Laboratory data

When Cr (300 K) is measured, the Seebeck coefficient is 17.3 μV/K. When La2.22Ca0.775Te4 (polycrystal, 6.7e+20 carriers per cm³, 298 K) is measured, the Seebeck coefficient is -61.3 μV/K. Researchers measured CdIn2Se4 (n-type, samples with 7.9e18 to 1.51e19 electrons per cm3, 300 K) and found that its Seebeck coefficient is -100 μV/K. When TaB2 is measured, the Seebeck coefficient is -3.1 μV/K. Researchers measured Yb0.47Fe0.38Co3.62Sb12.4 (Im-3, 2.2e+21 carriers per cm³, filled skutterudite, n-type, 300 K) and found that its Seebeck coefficient is -115.9 μV/K. Researchers measured SnSe (polycrystal, 2.2e+15 carriers per cm³, n-type, 1% Sb-doped, sintered nanostructured, 300 K) and found that its Seebeck coefficient is -587.9 μV/K. Researchers measured La (older Pb reference scale, 200 K) and found that its Seebeck coefficient is 0.7 μV/K. Researchers measured Yb0.29Co4Sb12 (Im-3, 6e+20 carriers per cm³, filled skutterudite, n-type, 300 K) and found that its Seebeck coefficient is -64 μV/K. When U (α) is measured, the Seebeck coefficient is 5 μV/K. When InAs0.9P0.1 (polycrystal, n-type, carriers 5e16 to 5e17 per cm3, 1073 K) is measured, the Seebeck coefficient is -150 μV/K. When Bi8.9Sb30.2Te60.9 (film, 1.9e+20 carriers per cm³, as-deposited at room temperature, nanocrystalline) is measured, the Seebeck coefficient is 66.1 μV/K. Researchers measured VN (298 K) and found that its Seebeck coefficient is -4.6 μV/K. When Rh (Fm-3m, fcc, 273 K) is measured, the Seebeck coefficient is 1.5 μV/K. When Zn (100 K) is measured, the Seebeck coefficient is 0.7 μV/K. When CeS is measured, the Seebeck coefficient is 10 μV/K. When In0.11Ga0.89N (film, 3e+16 carriers per cm³, n-type, in the basal plane, 300 K) is measured, the Seebeck coefficient is -525 μV/K.